Reported measurements

La1.887Sr0.113CuO4 by measurement -> superconducting temperature 29.6 K
YBa2Cu3O7 (film, zero resistance, c-axis film on MgO) by measurement -> superconducting temperature 83 K
Y0.99Er0.01Rh4B4 by measurement -> superconducting temperature 10.3 K
LaAg by measurement -> superconducting temperature 0.9 K
ErRh4B4 (re-entrant, normal again below magnetic ordering) by measurement -> superconducting temperature 8.7 K
C (Fd-3m, film, diamond, B-doped, 9.4e20 B per cm3, onset, (111)-oriented polycrystalline) by measurement -> superconducting temperature 7.4 K
Pb (zero-disorder value) by measurement -> superconducting temperature 7.19 K
Os by measurement -> superconducting temperature 0.638 K
Al3Th (P63/mmc, D0_19) by measurement -> superconducting temperature 0.75 K
CeCu2Si2 by measurement -> superconducting temperature 0.7 K
Ti0.955Mo0.045 (α^m martensite, deformed as-cast alloy, partly transformed to martensite, threshold of specific heat jump) by measurement -> superconducting temperature 3.1 K
Hf5Re24 (I-43m, A12 (chi phase)) by measurement -> superconducting temperature 5.86 K
BaFe2(As0.67P0.33)2 (overdoped) by measurement -> superconducting temperature 30 K
EuBa2Cu3O7 (film, 0.5 um sputtered film on MgO (100)) by measurement -> superconducting temperature 90 K
HgBa2CuO4 (nominal oxygen content) by measurement -> superconducting temperature 94 K
PrMo6S8 (Chevrel phase) by measurement -> superconducting temperature 4 K
YBa2Cu4O8 (polycrystal, 1-2-4, onset, O2-HIP at 980 C, 38.0% superconducting volume fraction) by measurement -> superconducting temperature 81 K
FeSe0.5Te0.5 (film, pristine film A on CeO2-buffered SrTiO3, magnetic onset at 2 Oe) by measurement -> superconducting temperature 16.8 K
V3Rh (Pm-3n, A15) by measurement -> superconducting temperature 1 K
YBa2Cu3O6.65 by measurement -> superconducting temperature 58 K
Lu0.275Rh0.725 by measurement -> superconducting temperature 1.27 K
Y0.9Ca0.1Ba2Cu4O8 (124, 10% of Y replaced by Ca) by measurement -> superconducting temperature 90 K
YBa1.8Sr0.2Cu3O6.948 by measurement -> superconducting temperature 88.4 K
Nb0.6Os0.4 by measurement -> superconducting temperature 1.89 K